Experimental results

- UAl0.6Ni4.4 (F-43m, UNi5 type, for U): effective paramagnetic moment (experimental) 1.96 μB
- NdFe4P12 (Im-3, filled skutterudite, for Nd): effective paramagnetic moment (experimental) 3.53 μB
- (NH4)2CrCl4(H2O)2 (approximate, common value for the salt series, for Cr, 90 to 295 K): effective paramagnetic moment (experimental) 4.8 μB
- FeCl3 (for Fe, 300 K): effective paramagnetic moment (experimental) 5.73 μB
- BaCuO2.5 (powder, Curie-Weiss fit, for Cu): effective paramagnetic moment (experimental) 0.69 μB
- YbCl3 (for Yb, 300 K): effective paramagnetic moment (experimental) 4.47 μB
- Cs2NpO2Cl4 (Cs2UO2Cl4 type, Curie-Weiss fit between 100 and 300 K, for Np): effective paramagnetic moment (experimental) 2.32 μB
- Rb2WOCl5 (for W): effective paramagnetic moment (experimental) 1.5 μB
- Fe0.36Co0.64Si: effective paramagnetic moment (experimental) 1.12 μB
- Pr7Ni3 (for Pr): effective paramagnetic moment (experimental) 3.6 μB
- VCl2 (at the stated temperature, no Weiss correction, for V, 90 K): effective paramagnetic moment (experimental) 1.49 μB
- Eu0.5Ca0.5Fe2As2 (I4/mmm, ThCr2Si2 type, Curie-Weiss fit above SDW transition, 0.5 T, for Eu): effective paramagnetic moment (experimental) 7.4 μB
- CrTe (for Cr, 400 to 590 K): effective paramagnetic moment (experimental) 4.4 μB
- Tm (for Tm, 60 to 300 K): effective paramagnetic moment (experimental) 7.61 μB
- CsO2 (per O2- ion, for O, 293 K): effective paramagnetic moment (experimental) 1.89 μB
- NdCu4Ag (F-43m, polycrystal, AuBe5 type, for Nd): effective paramagnetic moment (experimental) 3.39 μB